Laboratory data

Task: give the experimental result for Mg2Si.
Answer: linear thermal expansion coefficient 15.5 10⁻⁶/K

Task: give the experimental result for NaClO3 (powder, 490 K).
Answer: linear thermal expansion coefficient 64.81 10⁻⁶/K

Task: give the experimental result for ZnF2 (P42/mnm, rutile, along a, 298 K).
Answer: linear thermal expansion coefficient 8.7 10⁻⁶/K

Task: give the experimental result for Mo2B5 (R-3m, Mo2B5 type).
Answer: linear thermal expansion coefficient 8.6 10⁻⁶/K

Task: give the experimental result for Pd (1148 K).
Answer: linear thermal expansion coefficient 15.5 10⁻⁶/K

Task: give the experimental result for Ni (99.94% pure, mean over range, 773 to 873 K).
Answer: linear thermal expansion coefficient 16.9 10⁻⁶/K

Task: give the experimental result for Al2O3 (ceramic).
Answer: linear thermal expansion coefficient 8.85 10⁻⁶/K

Task: give the experimental result for BaY2F8 (monoclinic, along b, 300 K).
Answer: linear thermal expansion coefficient 18.7 10⁻⁶/K

Task: give the experimental result for ZnAl2O4 (Fd-3m, spinel).
Answer: linear thermal expansion coefficient 8.7 10⁻⁶/K

Q: What linear thermal expansion coefficient has been measured for CaGdAlO4 (I4/mmm, along a)?
A: 10 10⁻⁶/K.

Q: What linear thermal expansion coefficient has been measured for AgCuSe (orthorhombic, along b, 295 to 423 K)?
A: 169.08 10⁻⁶/K.

Q: What linear thermal expansion coefficient has been measured for Al2O3 (R-3c, α)?
A: 5.7 10⁻⁶/K.

Q: What linear thermal expansion coefficient has been measured for ZrO2 (solidified from the melt, along parallel to long crystal axis)?
A: 8.1 10⁻⁶/K.

Q: What linear thermal expansion coefficient has been measured for U (orthorhombic, 298 K)?
A: 13.4 10⁻⁶/K.

Task: give the experimental result for USi3 (293 to 1173 K).
Answer: linear thermal expansion coefficient 12 10⁻⁶/K

Q: What linear thermal expansion coefficient has been measured for Al2O3 (ceramic, 99.5% alumina, 3.89 g/cm3)?
A: 8 10⁻⁶/K.

Task: give the experimental result for Ir (273 to 1973 K).
Answer: linear thermal expansion coefficient 8.71 10⁻⁶/K

Q: What linear thermal expansion coefficient has been measured for Si3N4 (β)?
A: 2.25 10⁻⁶/K.

Task: give the experimental result for BeO (ceramic, 99.5% BeO, density 2.80 g/cm3, 293 to 773 K).
Answer: linear thermal expansion coefficient 7.3 10⁻⁶/K

Task: give the experimental result for CaO (ceramic, 96.3% dense, 298 to 1473 K).
Answer: linear thermal expansion coefficient 15 10⁻⁶/K

Task: give the experimental result for Hg0.828Cd0.172Te (film, epilayer, out-of-plane, cooling cycle, along [100], 298 K).
Answer: linear thermal expansion coefficient 5.5 10⁻⁶/K

Q: What linear thermal expansion coefficient has been measured for Al2O3 (ceramic, 99% pure sintered alumina, 298 to 1273 K)?
A: 9.2 10⁻⁶/K.

Q: What linear thermal expansion coefficient has been measured for Sm0.6Sr0.4Co0.2Fe0.8O3 (perovskite, 373 to 853 K)?
A: 13.7 10⁻⁶/K.

Task: give the experimental result for Be (P63/mmc, HCP, 298 K).
Answer: linear thermal expansion coefficient 11.3 10⁻⁶/K

Task: give the experimental result for Pt (99.9% pure).
Answer: linear thermal expansion coefficient 8.9 10⁻⁶/K

Task: give the experimental result for Ni (film, electrodeposited).
Answer: linear thermal expansion coefficient 14.4 10⁻⁶/K

Task: give the experimental result for Ru (in the basal plane, 723 K).
Answer: linear thermal expansion coefficient 7.2 10⁻⁶/K

Task: give the experimental result for Zn (linear term at 0 C of quadratic fit to measured length, 273 K).
Answer: linear thermal expansion coefficient 35.4 10⁻⁶/K

Task: give the experimental result for LiCaAlF6 (P-31c, colquiriite, Cr3+-doped, along c).
Answer: linear thermal expansion coefficient 3.6 10⁻⁶/K

Q: What linear thermal expansion coefficient has been measured for LiAlSi4O10 (polycrystal, petalite, 293 to 1073 K)?
A: 0.25 10⁻⁶/K.

Q: What linear thermal expansion coefficient has been measured for Si3N4 (ceramic, sintered (SSN), 293 to 1273 K)?
A: 3.3 10⁻⁶/K.

Task: give the experimental result for Si.
Answer: linear thermal expansion coefficient 3.06 10⁻⁶/K